Laboratory data

| compound | standard entropy [J/(mol K)], measured |
|---|---|
| CdBr2 (R-3m, C19, 298 K) | 133.4 |
| SrSO4 (298 K) | 121.75 |
| Se (298 K) | 42.7 |
| Sm (298 K) | 69.6 |
| Ga2S3 | 142 |
| MnSe2 (recalculated from 630-760 K with estimated heat capacity, 298.15 K) | 140.3 |
| Ca (α, 298 K) | 41.63 |
| Na2MoO4 (cubic, 298 K) | 159.4 |